Measured properties

## Fe3O4 (film, magnetite, against alpha-Fe, higher-field sextet, sample A1, for Fe, 298 K)
Lab-measured results
isomer shift: 0.28 mm/s

## SnS (relative to BaSnO3, for Sn, 295 K)
Lab-measured results
isomer shift: 3.53 mm/s

## AlFeF5(H2O)2 (Fe2+ site, relative to metallic iron at RT, for Fe, 76 K)
Lab-measured results
isomer shift: 1.43 mm/s

## SbSeBr (relative to CaSnO3, for Sb, 77 K)
Lab-measured results
isomer shift: -14.6 mm/s

## Ba2FeMoO6 (polycrystal, cubic double perovskite, against metallic iron; Fe neighbouring mis-site defect, annealed 1300 C, for Fe, 10 K)
Lab-measured results
isomer shift: 0.65 mm/s

## EuF2 (against Eu3+ in samarium oxide, Eu-151 21.6 keV, for Eu)
Lab-measured results
isomer shift: -14.3 mm/s

## KI (129I resonance, relative to ZnTe source, for I, 80 K)
Lab-measured results
isomer shift: -0.51 mm/s

## ScTe (against ZnTe source, for Te, 77 K)
Lab-measured results
isomer shift: 0.4 mm/s

## BaFe10Mn2O19 (hexaferrite, 4f2 site, relative to alpha-Fe, for Fe, 80 K)
Lab-measured results
isomer shift: 0.48 mm/s

## AlFeF5(H2O)2 (relative to metallic Fe, for Fe, 80 K)
Lab-measured results
isomer shift: 1.47 mm/s

## FeBr2(NH3)6 (relative to iron metal, for Fe, 298 K)
Lab-measured results
isomer shift: 1.04 mm/s

## Li0.61Ti0.29Fe2.07O4 (powder, spinel, relative to alpha-Fe at 298 K, octahedral B site, for Fe, 298 K)
Lab-measured results
isomer shift: 0.28 mm/s

## KFeF4 (relative to α-Fe at room temperature, for Fe, 90 K)
Lab-measured results
isomer shift: 0.557 mm/s

## Pd (relative to alpha-Fe; dilute 57Fe source atoms in this host, sign converted to absorber convention, for Fe, 298 K)
Lab-measured results
isomer shift: 0.185 mm/s

## MgO (Fe(II) impurity in MgO, relative to alpha-Fe, for Fe)
Lab-measured results
isomer shift: 1.06 mm/s

## EuPd3 (against Eu2O3, for Eu, 4.2 K)
Lab-measured results
isomer shift: 3.6 mm/s

## N2H6FeF5 (powder, relative to metallic iron at 293 K, for Fe, 200 K)
Lab-measured results
isomer shift: 0.491 mm/s

## Eu0.1WO3 (relative to EuF3, for Eu, 80 K)
Lab-measured results
isomer shift: 0 mm/s

## Cu2Te (against 125I/Cu, for Te, 78 K)
Lab-measured results
isomer shift: 0.01 mm/s

## Si (vs alpha-Fe; dilute Fe impurity, substitutional Fe-defect complex, for Fe, 298 K)
Lab-measured results
isomer shift: 0.15 mm/s

## EuTe (151Eu, Eu2+, against Eu2O3, for Eu, 298 K)
Lab-measured results
isomer shift: -12.87 mm/s

## Gd (155Gd, relative to GdF3, for Gd)
Lab-measured results
isomer shift: -0.59 mm/s

## Fe2O3 (R-3c, hematite, relative to 57Co:Rh; hematite component in archaeological furnace lump, for Fe, 298 K)
Lab-measured results
isomer shift: 0.259 mm/s

## C (polycrystal, diamond, vs alpha-Fe; dilute implanted 57Fe, tetrahedral interstitial site, CVD diamond, for Fe, 298 K)
Lab-measured results
isomer shift: 0.07 mm/s